Task: give the experimental result for NaBi(MoO4)2 (I41/a, scheelite type).
Answer: elastic constant C33 88 GPa

Q: What elastic constant C33 has been measured for Na2Al2Si3O10(H2O)2 (natrolite)?
A: 138 GPa.